Reported measurements

SrClF | lab-measured | melting point 960 °C
XeF4 (solid, triple point) | lab-measured | melting point 117.1 °C
ThN (cubic) | lab-measured | melting point 2788 °C
TlCl3(H2O)4 | lab-measured | melting point 35 °C
Nb (bcc) | lab-measured | melting point 2465 °C
PbS (galena) | lab-measured | melting point 1113 °C
SrPdCl4 (congruent) | lab-measured | melting point 585 °C
Fe (approximate) | lab-measured | melting point 1530 °C
CaZrO3 | lab-measured | melting point 2350 °C
KBr0.6Cl0.4 (solid solution at melting minimum) | lab-measured | melting point 716 °C
PuGa (ι', incongruent) | lab-measured | melting point 979 °C
HfN (Fm-3m, rock salt) | lab-measured | melting point 3310 °C
TiAl | lab-measured | melting point 1520 °C
Pt0.947W0.053 (liquidus temperature) | lab-measured | melting point 1845 °C
AlI3 | lab-measured | melting point 179.5 °C
U (γ) | lab-measured | melting point 1135 °C
K2CO3 | lab-measured | melting point 878 °C
GaTe | lab-measured | melting point 825 °C
Al6Si2O13 (Pbam, mullite, incongruent, approximate) | lab-measured | melting point 1830 °C
Pt3Ti | lab-measured | melting point 1953 °C
ZnAl2O4 (melts with decomposition) | lab-measured | melting point 1950 °C
BaCa2Si3O9 | lab-measured | melting point 1320 °C
Sb2Te3 (R-3m) | lab-measured | melting point 621.6 °C
CdI2 (α, C6) | lab-measured | melting point 387 °C